Measured properties

| formula | activation energy of diffusion [eV], lab-measured |
|---|---|
| NbH0.78 (Fe-doped, from residence times in cage model, for H) | 0.24 |
| LiNbO3 (MgO-doped, effective, proton exchange in benzoic acid, for H, along c) | 1.03 |
| Si (for Te, 1173 to 1523 K) | 3.34 |
| Ge (for Fe) | 1.1 |
| Si (average value for dopant diffusion, for B) | 3.62 |
| Ge (electronically intrinsic, for As, 913 to 1193 K) | 2.71 |
| SiO2 (amorphous, film, for Sb) | 8.75 |
| AgBr (heavily doped with CdCl2, for Cd, 458 to 633 K) | 0.55 |
| CdS (for Cu, 673 to 1023 K) | 0.776 |
| CdSe (for Se) | 1.55 |
| PbTe (p-type, for Sb, 773 to 1073 K) | 1.54 |
| Au (for Au) | 1.8994 |
| Ge (low-defect crystal, for Co, 1023 to 1123 K) | 1.12 |
| Ca5(PO4)3F (fluorapatite, above about 1250 K, heated in D2O, for OD) | 2.7 |
| Zn (P63/mmc, hcp, for Zn, along c, 562 to 691 K) | 0.95 |
| Fe (Fm-3m, γ, for Mo) | 2.2116 |
| ZnS (zinc pressure 1 atm, for Zn, 1303 to 1348 K) | 6.5 |
| NaCl (for Mn, 723 to 1023 K) | 0.66 |
| Nb (Im-3m, bcc, alpha phase, D/Nb = 0.025, for D, 250 to 550 K) | 0.135 |
| CeO2 (bulk cation interdiffusion in Gd2O3/CeO2 couple, for Gd) | 2.29 |
| Zr (P63/mmc, α, dilute, for H, 583 to 973 K) | 0.392 |
| WC (reactive diffusion in carbide layer, for C) | 4.481 |
| Mo (Im-3m, bcc, self-diffusion, component assigned to divacancy mechanism, for Mo) | 5.68 |
| KBr (bulk diffusion, approximate value, for Br) | 2.6 |